composition & method & superconducting temperature [K] \\
\hline
Bi2Sr2Ca2Cu3O10 (film, 2223, coevaporated, annealed 400 C 1 h, oxygen-deficient) & experiment & 78 \\
Na2CsC60 (fcc) & experiment & 12 \\